Measured properties

Ni3Fe (fcc, disordered, mean field, disordered, cold-rolled, about 25 at.% Fe, for Fe) by measurement -> hyperfine field 294 kOe
NdFeO3 (orthoferrite, extrapolated to 0 K, for Fe) by measurement -> hyperfine field 557 kOe
Eu0.5Y1.5PdSi3 (powder, R2 site, for Eu, 2 K) by measurement -> hyperfine field 301 kOe
Fe (film, α, α-Fe-like component of multiphase film on silicon, for Fe, 298 K) by measurement -> hyperfine field 333 kOe
Fe0.804Ni0.196 (α2 martensite, phase in Chinga meteorite, for Fe, 295 K) by measurement -> hyperfine field 338.9 kOe
Fe3O4 (powder, A site (pattern I), for Fe, 300 K) by measurement -> hyperfine field 493 kOe
Fe0.918C0.082 (martensite, Fe with third-neighbour C, virgin martensite, for Fe, 80 K) by measurement -> hyperfine field 364 kOe
Ti0.72Fe2.28O4 (Fd-3m, spinel, Fe3+, subspectrum 1, for Fe, 4.2 K) by measurement -> hyperfine field 494 kOe
NiFe0.5Cr1.5O4 (polycrystal, spinel, tetrahedral A site, average field, annealed at 600 C, for Ni) by measurement -> hyperfine field 631 kOe
FeOOH (akaganéite (β), for Fe, 0 K) by measurement -> hyperfine field 487 kOe
Fe0.91C0.09 (martensite, Fe with nn or nnn C (Fenn + Fennn), for Fe, 77 K) by measurement -> hyperfine field 340.74 kOe
Fe (Im-3m, α, minority crystalline phase in as-made Fe-Zr-B nanocomposite, for Fe, 298 K) by measurement -> hyperfine field 331 kOe